Laboratory data

- UICl3 (relative to gaseous Br2 or I2, inferred from tabulated entropies, 298 K): formation enthalpy (experimental) -227 kcal/mol
- NiP2 (298 K): formation enthalpy (experimental) -31 kcal/mol
- As4O6 (octahedral crystals, 298 K): formation enthalpy (experimental) -314 kcal/mol
- La(BrO3)3(H2O)9 (298 K): formation enthalpy (experimental) -846 kcal/mol
- CuCl (F-43m, sphalerite, 298 K): formation enthalpy (experimental) -32 kcal/mol
- Sb2O4 (orthorhombic, 298 K): formation enthalpy (experimental) -214 kcal/mol
- Mg2OCl2(H2O)16: formation enthalpy (experimental) -1440 kcal/mol
- HfN (Fm-3m, B1, 298 K): formation enthalpy (experimental) -88 kcal/mol
- NdTl3 (Pm-3m, AuCu3 type, 298 K): formation enthalpy (experimental) -40 kcal/mol
- Ba(ClO3)2 (298 K): formation enthalpy (experimental) -184 kcal/mol
- ScBr3 (298 K): formation enthalpy (experimental) -190 kcal/mol
- KHSO4: formation enthalpy (experimental) -276 kcal/mol
- UO3 (amorphous, 298 K): formation enthalpy (experimental) -289 kcal/mol
- Dy(IO3)3 (298 K): formation enthalpy (experimental) -329 kcal/mol
- Mg(OH)2 (precipitated, 298 K): formation enthalpy (experimental) -222 kcal/mol
- Th2S3 (298 K): formation enthalpy (experimental) -259 kcal/mol